Reported measurements

Experiments find that Cu(NH3)4(NO3)2 has a formation enthalpy of -813 kJ/mol. Experiments find that Ag3SbS3 (298 K) has a formation enthalpy of -141 kJ/mol.